Ni5.33Ta0.67B2O10 | lab-measured | monoclinic angle β 101.86 °
S2N2 (143 K) | lab-measured | monoclinic angle β 106.43 °
Zn(HSeO3)2(H2O)2 (earlier cell setting, described as ZnSe2O5·3H2O) | lab-measured | monoclinic angle β 82.5 °
NaFe2Al(PO4)3 (ferrorosemaryite) | lab-measured | monoclinic angle β 114.35 °
KGaP2O7 (NaFeP2O7 (I) type) | lab-measured | monoclinic angle β 106.51 °
Pu (β, body-centred monoclinic, 423 K) | lab-measured | monoclinic angle β 92.54 °
TmIr3B2 (ErIr3B2 type) | lab-measured | monoclinic angle β 91.3 °
CsH2PO4 (III (paraelectric, monoclinic), P21/m cell, Z=2, 298 K) | lab-measured | monoclinic angle β 107.74 °
NdP3O9(H2O)5 (monoclinic) | lab-measured | monoclinic angle β 105.83 °
H2O (ice V, quenched, at atmospheric pressure, 100 K) | lab-measured | monoclinic angle β 109.2 °
Cd(VO)2(PO4)2 (α) | lab-measured | monoclinic angle β 92.74 °
Sn2OF2 | lab-measured | monoclinic angle β 97.9 °